Values from experiment

Al2O3 was studied experimentally, and its Young's modulus equals 367 GPa. Ca5(PO4)3Cl (powder, apatite, synthetic, isotropic compact, extrapolated from high pressure to full density) was studied experimentally, and its Young's modulus equals 94.3 GPa.